formula & method & unit cell \\
\hline
Zr4Al3 (P-6, Zr4Al3 type) & experiment & a = 5.43 Å, c = 5.389 Å \\
FeSO4(H2O)7 (melanterite) & experiment & a = 14.07 Å, b = 6.5 Å, c = 11.04 Å \\
GeO2 (P42/mnm, rutile) & experiment & a = 4.39 Å, c = 2.86 Å \\
Mn3Al2(SiO4)3 (Ia-3d, garnet, synthetic, anhydrous) & experiment & a = 11.615 Å \\